Reported measurements

| composition | size of the conduction band offset [meV], experimental |
|---|---|
| Ga0.63In0.37As (film, strained 70 A wells in InP-barrier superlattice, corrected from activation energy, with InP, InP's edge is higher) | 175 |